BaB2O4 (β, d22) | experimental | second-harmonic coefficient 2.3 pm/V
ZnTe (at 1058 nm, d36) | experimental | second-harmonic coefficient 90 pm/V
HIO3 (at 1152.6 nm, α, d36) | experimental | second-harmonic coefficient 5 pm/V
KTiOAsO4 (at 1064 nm, d32) | experimental | second-harmonic coefficient 4.2 pm/V
MgBaF4 (at 1064 nm, orthorhombic, d24) | experimental | second-harmonic coefficient 0.027 pm/V
LiB3O5 (d31) | experimental | second-harmonic coefficient 0.85 pm/V
HIO3 (at 1064 nm, α, d36) | experimental | second-harmonic coefficient 5.2 pm/V
KH2PO4 (at 632.8 nm, d36, convention d = chi(2), not chi(2)/2) | experimental | second-harmonic coefficient 0.95 pm/V
Gd2(MoO4)3 (at 1064 nm, d32, mm2 phase) | experimental | second-harmonic coefficient 2.4 pm/V
LiB3O5 (orthorhombic, d33) | experimental | second-harmonic coefficient 0.04 pm/V
RbTiOAsO4 (at 1064.2 nm, d32) | experimental | second-harmonic coefficient 4.6 pm/V
LiIO3 (d14) | experimental | second-harmonic coefficient 0.31 pm/V
PbTiO3 (at 1064.2 nm, tetragonal, d15) | experimental | second-harmonic coefficient 38 pm/V
SiC (at 1064 nm, hexagonal, d31) | experimental | second-harmonic coefficient 9.8 pm/V
Ba2NaNb5O15 (at 1064.2 nm, d24, point group mm2) | experimental | second-harmonic coefficient -13 pm/V
MgBaF4 (at 1064 nm, orthorhombic, d31) | experimental | second-harmonic coefficient 0.025 pm/V